Laboratory data

Task: give the experimental result for KI (cubic, specific gravity).
Answer: density 3.1 g/cm³